## CaF2 ((111) face, fluorite, cleaved and tested in liquid nitrogen, 77 K)
Measured results
surface energy: 0.45 J/m²

## MgO ((100) face, fracture energy)
Measured results
surface energy: 1.2 J/m²

## Si ((111) face, 77 K)
Measured results
surface energy: 1.2 J/m²

## Si ((111) face, in liquid nitrogen, 77 K)
Measured results
surface energy: 1.2 J/m²

## CaF2 ((111) face, extrapolated to 0 K, 0 K)
Measured results
surface energy: 0.51 J/m²